Experimental results

- U (orthorhombic, along c, 400 K): linear thermal expansion coefficient (experimental) 22 10⁻⁶/K
- NaCl (Fm-3m, NaCl structure, 300 K): linear thermal expansion coefficient (experimental) 38.9 10⁻⁶/K
- Zn (along c, 12 K): linear thermal expansion coefficient (experimental) 1.9 10⁻⁶/K
- AlSb (F-43m, zincblende, 300 K): linear thermal expansion coefficient (experimental) 3.7 10⁻⁶/K
- Al23O27N5 (Fd-3m, ceramic, spinel (gamma-AlON), 303 to 473 K): linear thermal expansion coefficient (experimental) 5.8 10⁻⁶/K
- (Mo0.52Nb0.48)5Si3 (I4/mcm, powder, W5Si3 type, along c, 293 to 773 K): linear thermal expansion coefficient (experimental) 8.7 10⁻⁶/K
- Cu (373 K): linear thermal expansion coefficient (experimental) 17 10⁻⁶/K
- Os (powder, hexagonal, along a, 823 K): linear thermal expansion coefficient (experimental) 5.8 10⁻⁶/K
- Sn (73 K): linear thermal expansion coefficient (experimental) 13.5 10⁻⁶/K
- GdMgAl11O19 (magnetoplumbite, 1873 K): linear thermal expansion coefficient (experimental) 9.6 10⁻⁶/K
- HfB2 (P6/mmm, AlB2 type, 298 to 773 K): linear thermal expansion coefficient (experimental) 5.26 10⁻⁶/K
- SiO2 (amorphous, fused quartz, 373 to 423 K): linear thermal expansion coefficient (experimental) 0.58 10⁻⁶/K
- Al2O3 (ceramic, 99.6% pure, 3.88 g/cm3, 298 to 573 K): linear thermal expansion coefficient (experimental) 6.7 10⁻⁶/K
- Fe3C: linear thermal expansion coefficient (experimental) 4.6 10⁻⁶/K
- Tl (P63/mmc, α, 473 K): linear thermal expansion coefficient (experimental) 30 10⁻⁶/K
- HgTe (F-43m, sphalerite, 300 K): linear thermal expansion coefficient (experimental) 4.6 10⁻⁶/K